{"formula": "CuCr2Se4 (Fd-3m, spinel, for Cr, 77 K)", "source": "measured", "hyperfine field [kOe]": 159}
{"formula": "Fe3Si (Fm-3m, D0_3 (AlFe3 type), B/D site, for Fe, 1.4 K)", "source": "measured", "hyperfine field [kOe]": 218}
{"formula": "Fe (dilute implanted impurity with one nearest-neighbour vacancy (129Cs source), for Xe)", "source": "measured", "hyperfine field [kOe]": 1100}
{"formula": "Fe80B20 (amorphous, average over field distribution, for Fe, 300 K)", "source": "measured", "hyperfine field [kOe]": 260}
{"formula": "Fe3O4 (Fe(III), for Fe, 85 K)", "source": "measured", "hyperfine field [kOe]": 510}
{"formula": "Y2Fe17N2.6 (9d-equivalent site, for Fe, 85 K)", "source": "measured", "hyperfine field [kOe]": 392}
{"formula": "Fe3Si (ordered Fe3Al type, A site, 4 Fe and 4 Si nearest neighbours, for Fe, 298 K)", "source": "measured", "hyperfine field [kOe]": 198}
{"formula": "Fe2Zr (Fd-3m, cubic Laves, for Fe, 298 K)", "source": "measured", "hyperfine field [kOe]": 190}
{"formula": "Fe3(PO4)2(OH)2(H2O)6 (ferrostrunzite, Fe2+, component S6, for Fe, 22 K)", "source": "measured", "hyperfine field [kOe]": 92}
{"formula": "Co (low temperature, for Co)", "source": "measured", "hyperfine field [kOe]": 220}
{"formula": "(Fe0.5V0.5)2O3 (for Fe, 298 K)", "source": "measured", "hyperfine field [kOe]": 430}
{"formula": "Fe3(PO4)2(OH)2(H2O)6 (ferrostrunzite, Fe3+ at Fe(2) or Fe(1) site, component S2, most probable field, for Fe, 22 K)", "source": "measured", "hyperfine field [kOe]": 444}
{"formula": "GdFe2 (Fd-3m, cubic Laves MgCu2 type, average over Fe sites, for Fe)", "source": "measured", "hyperfine field [kOe]": 215}
{"formula": "Ni (dilute 106Pd impurity in Ni host, for Pd)", "source": "measured", "hyperfine field [kOe]": 185}
{"formula": "CoFe2O4 (Fd-3m, inverse spinel, tetrahedral A site, for Fe, 90 K)", "source": "measured", "hyperfine field [kOe]": 510}
{"formula": "Fe2O3 (film, hematite, thin surface layer on bulk magnetite, for Fe)", "source": "measured", "hyperfine field [kOe]": 513}
{"formula": "Mn2Sb (for Sb, 196 K)", "source": "measured", "hyperfine field [kOe]": 228}
{"formula": "FeS (P63/mmc, powder, NiAs type, magnetic component, ball-milled 12 h, for Fe)", "source": "measured", "hyperfine field [kOe]": 268.2}
{"formula": "Nd2Fe17N2.6 (weighted average over Fe sites, for Fe, 85 K)", "source": "measured", "hyperfine field [kOe]": 333.8}
{"formula": "MnTe2 (for Te, 77.3 K)", "source": "measured", "hyperfine field [kOe]": 55}
{"formula": "EuSn (for Eu, 4.2 K)", "source": "measured", "hyperfine field [kOe]": 222}
{"formula": "Fe (at impurity nucleus in host metal, for Co, 0 K)", "source": "measured", "hyperfine field [kOe]": 286.3}
{"formula": "Co (dilute Cu solute in Co host, for Cu, 282 K)", "source": "measured", "hyperfine field [kOe]": 157}
{"formula": "Zn0.5Ni0.5Fe2O4 (Fd-3m, ceramic, spinel, tetrahedral A site, for Fe, 79 K)", "source": "measured", "hyperfine field [kOe]": 484}
{"formula": "FeCl2 (for Fe)", "source": "measured", "hyperfine field [kOe]": 3}
{"formula": "(NH4)2FeCl5(H2O) (larger of two fitted fields, for Fe, 4.2 K)", "source": "measured", "hyperfine field [kOe]": 442}
{"formula": "FeF2 (powder, bulk-like component, approximate mean value, for Fe, 40 K)", "source": "measured", "hyperfine field [kOe]": 309}
{"formula": "V2O3 (monoclinic, extrapolated to 0 K, zero external field, for V, 0 K)", "source": "measured", "hyperfine field [kOe]": 185.9}
{"formula": "GdFe3 (hexagonal site, for Gd, 4.2 K)", "source": "measured", "hyperfine field [kOe]": 224}
{"formula": "RbFeF4 (α, extrapolated to 0 K, for Fe)", "source": "measured", "hyperfine field [kOe]": 537}
{"formula": "Fe3O4 (magnetite, spinel, A site Fe3+, for Fe, 300 K)", "source": "measured", "hyperfine field [kOe]": 491}
{"formula": "BaFeO4 (for Fe, 4.2 K)", "source": "measured", "hyperfine field [kOe]": 115}